## Mn (298 K)
Measured results
heat capacity: 5.9 cal/(mol K)

## MgO (tabulated as Cv, said usable as Cp, 300 K)
Measured results
heat capacity: 9 cal/(mol K)

## Ce2(SO4)3(H2O)5 (298 K)
Measured results
heat capacity: 132 cal/(mol K)

## K4P2O7 (290 to 371 K)
Measured results
heat capacity: 63.1 cal/(mol K)

## Ir (fcc)
Measured results
heat capacity: 6.1 cal/(mol K)

## BeI2 (298.15 K)
Measured results
heat capacity: 16.48 cal/(mol K)

## TiC (293 K)
Measured results
heat capacity: 8.04 cal/(mol K)

## K3Co(CN)6 (298 K)
Measured results
heat capacity: 73.65 cal/(mol K)